Measured properties

composition & method & activation energy of diffusion [eV] \\
\hline
TiO2 (P42/mnm, rutile, for O, 983 to 1573 K) & experiment & 2.6 \\
Si (interstitial-limited, interstitial-substitutional mechanism, reanalysed data, for Au, 973 to 1573 K) & experiment & 1.13 \\
CdTe (saturated Cd pressure, for Cd, 923 to 1173 K) & experiment & 2.67 \\
Si (reanalysed data, for C, 1343 to 1673 K) & experiment & 3.1 \\